By experiment, one obtains for Si (tetrahedrally bonded, to beta-Sn structure, approximate) a transition pressure of 130 kbar.